[measured] SiO2 (amorphous, diffusion of water molecules in thermal oxide, for H2O): activation energy of diffusion = 18 kcal/mol
[measured] W (for C): activation energy of diffusion = 53.5 kcal/mol